Values from experiment

## SnS2
Measured results
ionisation energy: 6.54 eV

## CuSCN (from valence band level versus vacuum)
Measured results
ionisation energy: 5.3 eV

## CsPbBr3 (film)
Measured results
ionisation energy: 5.91 eV

## Si (cleaved surface, high-resistivity range)
Measured results
ionisation energy: 5.15 eV